The forbidden gap of Ta₃Au is 0 eV, as it is metallic.

Nb₃Au has a forbidden gap of 0 eV. It is a metal.